Pd0.9725Ni0.0275 by measurement -> Curie temperature 7 K
CoV2O4 (Fd-3m, spinel) by measurement -> Curie temperature 145 K
GdCo3 (crystalline compound) by measurement -> Curie temperature 612 K
Li0.5Fe2.5O4 (spinel) by measurement -> Curie temperature 950 K
Sr14MnSb11 (I41/acd, Ca14AlSb11 type) by measurement -> Curie temperature 45 K
FeV2O4 (spinel) by measurement -> Curie temperature 109 K
EuS (Fm-3m, NaCl type, approximate) by measurement -> Curie temperature 18 K
HoP (Fm-3m, powder, NaCl type, zero field; flopside structure below 4.75 K) by measurement -> Curie temperature 5.6 K
Co82Zr6Mo12 (film, 500 Å thick) by measurement -> Curie temperature 630 K
Dy0.40Er0.60Al2 by measurement -> Curie temperature 31.6 K
MnCo0.99Zr0.01Ge (P63/mmc, hexagonal Ni2In-type, on heating, 100 Oe) by measurement -> Curie temperature 300 K
Mn2.8Ga (tetragonal, high-temperature magnetic transition) by measurement -> Curie temperature 779 K
Er0.4Ho0.6Rh4B4 (transition from reentrant superconducting state) by measurement -> Curie temperature 3.5 K
BaFe10.96Ir0.52Zn0.52O19 by measurement -> Curie temperature 560 K
CePdSb by measurement -> Curie temperature 17 K
Lu2Fe14B by measurement -> Curie temperature 539 K
TbCuAl (Fe2P type) by measurement -> Curie temperature 52 K
GdCo2 by measurement -> Curie temperature 400 K
Gd3Rh2 (polycrystal, Y3Rh2 type) by measurement -> Curie temperature 51 K
Ba2FeMoO6 (B-site ordered perovskite) by measurement -> Curie temperature 337 K
ZrFe2 by measurement -> Curie temperature 633 K
Co2ZrAl by measurement -> Curie temperature 185 K
Lu3Fe5O12 by measurement -> Curie temperature 549 K
Mg0.5Zn0.5Fe2O4 (Fd-3m, ceramic, spinel) by measurement -> Curie temperature 373 K
ErCoAl (P63/mmc, MgZn2 type) by measurement -> Curie temperature 25 K
Sc3In by measurement -> Curie temperature 5.5 K
LuFe10Si2 (I4/mmm, ThMn12 type) by measurement -> Curie temperature 540 K
NdNi0.67Si1.33 (P6/mmm, AlB2 type) by measurement -> Curie temperature 23 K
GdNi3 by measurement -> Curie temperature 116 K
Nd2Fe12Co2B by measurement -> Curie temperature 700 K
Er (P63/mmc, hcp, approximate; transition from antiferromagnetic to conical ferromagnetic) by measurement -> Curie temperature 20 K
La0.67Sr0.33MnO3 (film, 10 nm film on SrTiO3) by measurement -> Curie temperature 350 K